Q: What cohesive energy has been measured for MgO?
A: 998 kJ/mol.

Q: What cohesive energy has been measured for B (atomisation enthalpy at 298 K, 298 K)?
A: 562.7 kJ/mol.

Task: give the experimental result for C (graphite, atomisation enthalpy at 25 C, 298 K).
Answer: cohesive energy 713.6 kJ/mol

Task: give the experimental result for Pt (enthalpy of atomization at 298 K, 298 K).
Answer: cohesive energy 565.3 kJ/mol

Task: give the experimental result for Cr (bcc, atomization enthalpy at 298 K, 298 K).
Answer: cohesive energy 397.5 kJ/mol

Task: give the experimental result for Cr2O3 (298 K).
Answer: cohesive energy 2680.4 kJ/mol

Q: What cohesive energy has been measured for V (enthalpy of atomisation)?
A: 514.2 kJ/mol.

Q: What cohesive energy has been measured for Be?
A: 326.4 kJ/mol.

Q: What cohesive energy has been measured for Mo (Im-3m, bcc, heat of atomization at 298 K, 298 K)?
A: 655 kJ/mol.

Task: give the experimental result for Na (enthalpy of atomisation).
Answer: cohesive energy 107 kJ/mol

Task: give the experimental result for Ho (enthalpy of atomization at 298.15 K, 298.15 K).
Answer: cohesive energy 300.8 kJ/mol

Task: give the experimental result for Li (enthalpy of sublimation).
Answer: cohesive energy 161 kJ/mol

Task: give the experimental result for La (sublimation enthalpy at 25 C, 298 K).
Answer: cohesive energy 431.57 kJ/mol

Task: give the experimental result for As (enthalpy of formation of monatomic gas at 298 K, 298 K).
Answer: cohesive energy 301.8 kJ/mol

Task: give the experimental result for Tl (atomisation enthalpy at 298 K, 298 K).
Answer: cohesive energy 182.2 kJ/mol

Task: give the experimental result for B (enthalpy of formation of monatomic gas).
Answer: cohesive energy 571.1 kJ/mol

Task: give the experimental result for Rb (enthalpy of atomisation at 298.15 K, 298.15 K).
Answer: cohesive energy 80.9 kJ/mol

Q: What cohesive energy has been measured for S (rhombic, enthalpy of atomization, as heat of formation of S gas, 298 K)?
A: 274 kJ/mol.

Q: What cohesive energy has been measured for Ba (Im-3m, A2 (bcc), enthalpy of sublimation at 298 K, 298 K)?
A: 182 kJ/mol.

Q: What cohesive energy has been measured for Re (standard enthalpy of atomization)?
A: 774 kJ/mol.

Task: give the experimental result for CaSO4 (enthalpy of atomisation at 298 K, 298.15 K).
Answer: cohesive energy 2887.8 kJ/mol

Q: What cohesive energy has been measured for Sm (enthalpy of formation of monatomic gas)?
A: 207 kJ/mol.

Q: What cohesive energy has been measured for Rb (sublimation energy to atomic gas)?
A: 86 kJ/mol.

Q: What cohesive energy has been measured for Pr (atomization enthalpy at 298.15 K, not 0 K, 298.15 K)?
A: 372.8 kJ/mol.